- Ba (from liquid-helium-range heat capacity, calorimetric): Debye temperature (experimental) 110 K
- NaCl (bulk value): Debye temperature (experimental) 322 K
- Ba (from data between one third of the Debye temperature and the Debye temperature, resistivity): Debye temperature (experimental) 100 K
- Cs (Im-3m, bcc, calorimetric): Debye temperature (experimental) 45 K
- MnO (from T^3 term, 1-10 K, calorimetric): Debye temperature (experimental) 515 K
- Ga (fit where heat capacity is half the Dulong-Petit value, calorimetric): Debye temperature (experimental) 240 K
- SnO (amorphous, from Mössbauer recoil-free fraction): Debye temperature (experimental) 181 K
- As2S3 (amorphous, elastic): Debye temperature (experimental) 171 K